{"formula": "ZrI4 (298 K)", "source": "lab-measured", "standard entropy [J/(mol K)]": 260.3}
{"formula": "ZnSe (α, third law, selected value, 298.15 K)", "source": "lab-measured", "standard entropy [J/(mol K)]": 71.94}
{"formula": "LiF (298.15 K)", "source": "lab-measured", "standard entropy [J/(mol K)]": 35.98}
{"formula": "SrO (cubic)", "source": "lab-measured", "standard entropy [J/(mol K)]": 54}
{"formula": "NaVO3 (monoclinic)", "source": "lab-measured", "standard entropy [J/(mol K)]": 113.8}
{"formula": "KF (298 K)", "source": "lab-measured", "standard entropy [J/(mol K)]": 66.5}
{"formula": "Mo (Im-3m, bcc, 298 K)", "source": "lab-measured", "standard entropy [J/(mol K)]": 28.59}
{"formula": "KNO2 (orthorhombic, 298.15 K)", "source": "lab-measured", "standard entropy [J/(mol K)]": 152.09}
{"formula": "Se (solid labelled alpha, reference state, 298.15 K)", "source": "lab-measured", "standard entropy [J/(mol K)]": 42.442}
{"formula": "Se (298 K)", "source": "lab-measured", "standard entropy [J/(mol K)]": 42.4}
{"formula": "Fe2Ti", "source": "lab-measured", "standard entropy [J/(mol K)]": 74.5}
{"formula": "BaTiO3 (298 K)", "source": "lab-measured", "standard entropy [J/(mol K)]": 107.95}
{"formula": "NiSO4 (298.15 K)", "source": "lab-measured", "standard entropy [J/(mol K)]": 97.07}
{"formula": "Al2SiO5 (P-1, kyanite, optimised to fit calorimetry and reversal experiments, 298 K)", "source": "lab-measured", "standard entropy [J/(mol K)]": 82.302}
{"formula": "Al4Ca (298 K)", "source": "lab-measured", "standard entropy [J/(mol K)]": 138.1}
{"formula": "KAlSi3O8 (sanidine, 298.15 K)", "source": "lab-measured", "standard entropy [J/(mol K)]": 232.8}
{"formula": "LiH (300 K)", "source": "lab-measured", "standard entropy [J/(mol K)]": 20.44}
{"formula": "K2O (298 K)", "source": "lab-measured", "standard entropy [J/(mol K)]": 96}
{"formula": "SrSiO3 (298 K)", "source": "lab-measured", "standard entropy [J/(mol K)]": 96.65}
{"formula": "TaSi2 (hexagonal, 298 K)", "source": "lab-measured", "standard entropy [J/(mol K)]": 75.3}
{"formula": "Ag9GaS6 (298 K)", "source": "lab-measured", "standard entropy [J/(mol K)]": 786.8}
{"formula": "P4O10 (298 K)", "source": "lab-measured", "standard entropy [J/(mol K)]": 229}
{"formula": "AgIO3 (orthorhombic, 298 K)", "source": "lab-measured", "standard entropy [J/(mol K)]": 149}
{"formula": "Tl (298.15 K)", "source": "lab-measured", "standard entropy [J/(mol K)]": 64.18}
{"formula": "AlB12 (298.15 K)", "source": "lab-measured", "standard entropy [J/(mol K)]": 118.83}
{"formula": "Ag2O", "source": "lab-measured", "standard entropy [J/(mol K)]": 121.1}
{"formula": "BeSO4(H2O)4 (298 K)", "source": "lab-measured", "standard entropy [J/(mol K)]": 233}
{"formula": "NaOH (orthorhombic, 298 K)", "source": "lab-measured", "standard entropy [J/(mol K)]": 64.4}
{"formula": "HgI2 (298 K)", "source": "lab-measured", "standard entropy [J/(mol K)]": 170.8}
{"formula": "Ag2Te (298.15 K)", "source": "lab-measured", "standard entropy [J/(mol K)]": 153.6}
{"formula": "Ho (298.15 K)", "source": "lab-measured", "standard entropy [J/(mol K)]": 75.019}
{"formula": "WS2 (tungstenite, 298.15 K)", "source": "lab-measured", "standard entropy [J/(mol K)]": 67.8}